compound	Curie temperature (measured) [K]
UCoGa (P-62m, ZrNiAl type)	47
LaCoO3 (film, epitaxial tensile strain on SrTiO3)	90